Measurements on SiC (grown under 35 atm N2, for N, 2723 K) yield a solid solubility of 2.6e+20 per cm³.
Measurements on Ge (maximum, approximate, for Cu) yield a solid solubility of 3e+16 per cm³.
By experiment, one obtains for Ge (maximum, approximate, for Ni, 1173 K) a solid solubility of 8e+15 per cm³.
By experiment, one obtains for Si (for Li) a solid solubility of 6.5e+19 per cm³.
By experiment, one obtains for Si (at the melting point, for N, 1683 K) a solid solubility of 4.5e+15 per cm³.
By experiment, one obtains for Ge (maximum, approximate, for Ni) a solid solubility of 8e+15 per cm³.
Measurements on LiNbO3 (approximate, for Er, 1373 K) yield a solid solubility of 1.7e+20 per cm³.
By experiment, one obtains for SiC (P63mc, 6H, at above 2500 C, for Ge) a solid solubility of 3e+20 per cm³.
By experiment, one obtains for InAs (for Se, 1123 K) a solid solubility of 3.9e+20 per cm³.
Measurements on InAs (Zn and S co-doped, Zn/S = 1:1, for Zn + S, 1073 K) yield a solid solubility of 7.9e+20 per cm³.
Measurements on Si (maximum, for N) yield a solid solubility of 4.5e+15 per cm³.
Measurements on Ge (for Ga, 1073 K) yield a solid solubility of 4e+20 per cm³.
By experiment, one obtains for Ge (maximum, for Tl, 1183 K) a solid solubility of 9e+18 per cm³.
By experiment, one obtains for Si (compared with N solubility at melting point, for C) a solid solubility of 3.2e+17 per cm³.
By experiment, one obtains for Si (equilibrium, for Sb, 1373 K) a solid solubility of 4.5e+19 per cm³.
By experiment, one obtains for Si (for In, 1373 K) a solid solubility of 4e+18 per cm³.